Reported measurements

Researchers measured MgSO3(H2O)3 (orthorhombic) and found that its unit cell is a = 9.39 Å, b = 9.584 Å, c = 5.523 Å.
Researchers measured V2O3 (monoclinic, insulating phase, below transition temperature, I2/a cell) and found that its unit cell is a = 7.255 Å, b = 5.002 Å, c = 5.548 Å.
Researchers measured Li2Ge7O15 (powder) and found that its unit cell is a = 7.36 Å, b = 16.76 Å, c = 9.69 Å.
When Rh3Te4 (monoclinic, 298 K) is measured, the unit cell is a = 6.812 Å, b = 3.954 Å.
Researchers measured Ni5P4 (Ni5P4 type) and found that its unit cell is a = 6.8 Å.
Researchers measured ZrGeO4 (I41/a, scheelite type) and found that its unit cell is a = 4.87 Å, c = 10.57 Å.
When MoS2 (1T, metastable phase) is measured, the unit cell is c = 5.99 Å.
Researchers measured Na3As (P63/mmc, Na3As type) and found that its unit cell is a = 5.098 Å, c = 9 Å.
When AgSbTe2 (actual composition may be Ag19Sb29Te52, 298 K) is measured, the unit cell is a = 6.078 Å.
When Li18Si3N10 (tetragonal) is measured, the unit cell is a = 14.168 Å, c = 14.353 Å.
When Cd3(P3O9)2(H2O)14 (P-3) is measured, the unit cell is a = 12.228 Å, c = 5.451 Å.
Researchers measured U (β, high-temperature phase) and found that its unit cell is a = 10.76 Å, c = 5.652 Å.